Laboratory data

Be3Al2Si6O18 (at 589 nm, beryl, hydrothermal synthetic emerald, along c) | experimental | refractive index 1.568
TiO2 (I41/amd, at 589 nm, anatase, along c, 423 K) | experimental | refractive index 2.4872